Laboratory data

[measured] MoN (Fm-3m, film, B1, onset, highest among MoNx films): superconducting temperature = 12.5 K
[measured] H0.58YBa2Cu3O7 (onset; nominal O7): superconducting temperature = 94.8 K
[measured] HgBa2Ca3Cu4O10 (P4/mmm, Hg-1234, optimal oxygen content, excess oxygen delta omitted from formula): superconducting temperature = 129 K
[measured] La2CuO4.08: superconducting temperature = 40 K
[measured] La (P63/mmc, double hcp): superconducting temperature = 4.87 K
[measured] B4HoRh4 (B4LuRh4 type (oC108)): superconducting temperature = 1.4 K
[measured] W (Im-3m, A2): superconducting temperature = 0.0154 K
[measured] La70Cu30 (amorphous, liquid-quenched): superconducting temperature = 3.5 K
[measured] YBa2Cu3O7 (film, typical resistive onset): superconducting temperature = 89 K
[measured] FeSe (P4/nmm, tetragonal β, α-PbO type, ambient pressure): superconducting temperature = 8.5 K
[measured] ErNi1.96Fe0.04B2C (zero applied field): superconducting temperature = 7.3 K
[measured] CMo0.83Ti0.17: superconducting temperature = 10.2 K
[measured] V2Zr (before irradiation): superconducting temperature = 7.8 K
[measured] YBa2Cu2.94Zn0.06O6.83 (orthorhombic 1-2-3, zero resistance): superconducting temperature = 58 K
[measured] Bi2Sr2CaCu2O8 (orthorhombic, unspecified oxygen excess): superconducting temperature = 83 K
[measured] Mo3(Se0.4Te0.6)4 (Mo3Se4 type, upper end of transition width, zero pressure): superconducting temperature = 1.83 K
[measured] LaO0.9F0.1BiSe2 (nominal F content): superconducting temperature = 3.2 K
[measured] Mo2B: superconducting temperature = 5.1 K
[measured] HgBa2Ca2Cu3O8.30 (ceramic, Hg-1223, tetragonal, sintered in air, Hg-1223 dominant phase): superconducting temperature = 118 K
[measured] DyBaSrCu3O7 (Pmmm, approximate maximum value): superconducting temperature = 90 K
[measured] Bi3Ni (orthorhombic): superconducting temperature = 4.06 K
[measured] Cr0.0175U0.9825: superconducting temperature = 0.75 K
[measured] KTl1.5C8 (second stage graphite intercalation compound): superconducting temperature = 2.45 K
[measured] Nb0.21Ti0.61Zr0.18: superconducting temperature = 7.21 K
[measured] Bi1.6Pb0.4Sr2Ca2Cu3O10 (pseudo-tetragonal): superconducting temperature = 107 K
[measured] Ga2Th: superconducting temperature = 2.56 K
[measured] Na2Mo6S8 (Chevrel): superconducting temperature = 8.6 K
[measured] Sr0.6K0.4Fe2As2 (122): superconducting temperature = 38 K
[measured] W (film, ion-sputtered thin film containing noble gas, expanded lattice): superconducting temperature = 5.5 K
[measured] Pb0.8Sn0.2Mo6S8 (polycrystal, onset, hot isostatically pressed at 950 C and 250 MPa, probably oxygen contaminated): superconducting temperature = 12.7 K
[measured] La1.85Sr0.15CuO4 (214, approximate value, near optimum doping): superconducting temperature = 40 K
[measured] La1.87Sr0.13CuO4 (oxygen-deficient, delta unspecified; nearly tetragonal untwinned sample): superconducting temperature = 21 K